Experimental results

Mg2SiO4 (Pnma, forsterite, 18O tracer, for O, 1573 to 1873 K) | experimental | diffusion prefactor D0 2.3e-06 cm²/s
Al (for Al) | experimental | diffusion prefactor D0 2.25 cm²/s